Laboratory data

formula	elastic constant C44 (lab-measured) [GPa]
NiAl (Pm-3m, β2 (CsCl type), 298 K)	113
In (bct, 371 K)	6.2